Researchers measured ZnSe (at 10600 nm, cubic (-43m)) and found that its refractive index is 2.4.
Researchers measured In2O3 (film, at 550 nm, Sn-doped, sputtered) and found that its refractive index is 2.
Researchers measured LiInSe2 (at 10000 nm, as-grown crystal, n_X, least principal value) and found that its refractive index is 2.2.
When Na2SiO3 (at 589 nm, greatest principal value) is measured, the refractive index is 1.5.
When CaCO3 (R-3c, at 535 nm, calcite, Tl line, along c) is measured, the refractive index is 1.5.
When HBO2 (P-43n, at 589 nm, metaborite, cubic) is measured, the refractive index is 1.6.
Researchers measured MgF2 (at 8000 nm) and found that its refractive index is 1.3.
When Al2O3 (sapphire, long-wavelength limit, in the basal plane) is measured, the refractive index is 1.8.
When Na2Fe(SO4)2(OH)(H2O)3 (at 589 nm, sideronatrite, least principal value) is measured, the refractive index is 1.5.
Researchers measured AlSb (at the band-gap energy) and found that its refractive index is 3.4.
Researchers measured Al2O3 (R-3c, at 589 nm, corundum, ruby, approximate, along c) and found that its refractive index is 1.8.
Researchers measured Ge (below the absorption edge) and found that its refractive index is 4.